The bandgap is 3.64 eV in Li2La2Ti3O10, against 2.4 eV in cerium(III) oxide (Ce2O3). It takes around 3.1 eV to lift an electron across the bandgap of BIT (Bi4Ti3O12). Sm2Ti2S2O5 is a semiconductor with a bandgap of around 2.0 eV.